Table 4. Band gap of some solids
Material	Eg (eV)
Bi₄B₂O₉	3.02
B₂OsY	0